Laboratory data

## YSi (293 K)
Measured results
resistivity: 51 μΩ cm

## K (291 K)
Measured results
resistivity: 6.7 μΩ cm

## Ti (residual resistivity subtracted, 150 K)
Measured results
resistivity: 17 μΩ cm

## Re (polycrystal, 273.2 K)
Measured results
resistivity: 17 μΩ cm

## Pb (99.73% pure, 293 K)
Measured results
resistivity: 21 μΩ cm

## Pa (polycrystal, 78.2 K)
Measured results
resistivity: 6.1 μΩ cm

## Ti (300 K)
Measured results
resistivity: 44 μΩ cm

## Al (polycrystal, 78.2 K)
Measured results
resistivity: 0.21 μΩ cm

## TiC (sample density 4.5 g/cm3, 293 K)
Measured results
resistivity: 50 μΩ cm

## Cu0.674Au0.326 (273 K)
Measured results
resistivity: 13 μΩ cm

## SrVO3 (film, perovskite, conductivity of thin film)
Measured results
resistivity: 29 μΩ cm

## Mn (polycrystal, cubic (complex), 295 K)
Measured results
resistivity: 140 μΩ cm